## Al2O3 (ceramic, sintered, 1173 K)
Experimental results
thermal conductivity: 5.4 W/(m K)